formula	volume thermal expansion coefficient (measured) [10⁻⁶/K]
CaMg(CO3)2 (trigonal, 298 K)	28
Pb (solid at the melting point)	120
Mg2SiO4 (β, assessed value, 298 K)	21
Mg3Al2Si3O12 (pyrope, 298 K)	25
Cs (Im-3m, A2 (bcc), 273 to 296 K)	291
Sn (β (white tin, tetragonal), 323 K)	69
KF (Fm-3m, NaCl type, 303 to 348 K)	110
KBr (303 to 348 K)	120
NaAlSi2O6 (C2/c, jadeite, 297 to 1073 K)	25
W	13
NaCl (294 K)	117
Fe3O4 (Fd-3m, magnetite, 843 to 1273 K)	50
MgO (Fm-3m, periclase, from linear fit to measured volumes, 500 K)	37